The band-gap energy is 1.72 eV for silver antimony disulfide and 1.64 eV for caesium silver antimony bromide (Cs2AgSbBr6).